Experiment gives Cu an elastic constant C44 of 73 GPa.
Experiment gives Na (extrapolated to 0 K, 0 K) an elastic constant C44 of 6.2 GPa.
Experiment gives NaCl (Fm-3m, rock-salt) an elastic constant C44 of 12 GPa.